Experimental results

According to lab measurements, Si ((111) face, n-type, CH3-terminated surface, liquid Hg contact, with Hg) has a Schottky barrier for electrons of 0.91 eV.
According to lab measurements, Si (n-type, epitaxial metal layer, with Au) has a Schottky barrier for electrons of 0.85 eV.
In the laboratory, PbO (with Ni, 300 K) shows a Schottky barrier for electrons of 0.96 eV.
According to lab measurements, SiC (P63mc, 4H, Si-face, hydrogen-terminated before metallization, with Au) has a Schottky barrier for electrons of 1.81 eV.
In the laboratory, GaAs ((110) face, 1e+17 carriers per cm³, n-type, metal deposited as preformed clusters, Fermi level below CBM, with Al) shows a Schottky barrier for electrons of 0.33 eV.
In the laboratory, GaN (n-type, chemically cleaned, air-exposed, with Au) shows a Schottky barrier for electrons of 1.03 eV.
In the laboratory, SiC (P63mc, (0001) face, 6H, n-type, Si-face, as-deposited contact, with Hf) shows a Schottky barrier for electrons of 0.97 eV.
According to lab measurements, Si (n-type, with V) has a Schottky barrier for electrons of 0.7 eV.
In the laboratory, SiC ((0001) face, 4H, hydrogen-intercalated epitaxial graphene contact, no buffer layer, with C) shows a Schottky barrier for electrons of 0.75 eV.
In the laboratory, GaAs ((100) face, with Cr) shows a Schottky barrier for electrons of 0.73 eV.
According to lab measurements, SiC (P63mc, film, 4H, n-type epilayer 50 um, ideality factor 1.5, with Ni, 298 K) has a Schottky barrier for electrons of 1.54 eV.
In the laboratory, SiC (P63mc, (0001) face, 4H, as deposited, with Mo) shows a Schottky barrier for electrons of 1.04 eV.